Measured properties

Al2O3 (liquid metal, at metal's melting point, with Ga) | measured | work of adhesion 0.34 J/m²
C ((111) face, diamond, liquid metal, polished face, roughness Ra 0.010 um, with Ag, 1373 K) | measured | work of adhesion 0.28 J/m²
TiC (ceramic, liquid metal, reactive wetting, after 120 min in argon, with Al0.9957Cu0.0043, 1273 K) | measured | work of adhesion 1.4 J/m²
Al2O3 (solid metal, in Ar, with Ni, 1673 K) | measured | work of adhesion 0.52 J/m²
Ti2O3 (liquid metal, no Ti added, with Cu, 1423 K) | measured | work of adhesion 0.74 J/m²
BN (F-43m, polycrystal, cubic, liquid metal, high pressure high temperature contact, from solidified droplets, with Cu) | measured | work of adhesion 0.13 J/m²
Al2O3 (R-3c, α, liquid metal, high vacuum, randomly oriented surface, with Cu, 1373 K) | measured | work of adhesion 0.5 J/m²